Measured properties

SrTi0.7Co0.3O3 (film, nominal composition, oxygen-deficient film, 300 K) by measurement -> magnetic order ferromagnetic
La0.45Sr0.55MnO3 (film, epitaxially strained on SrTiO3 (001)) by measurement -> magnetic order antiferromagnetic
GdNi2Si2 by measurement -> magnetic order antiferromagnetic
Sr2IrO4 (K2NiF4 type, canted, with weak net ferromagnetic moment) by measurement -> magnetic order antiferromagnetic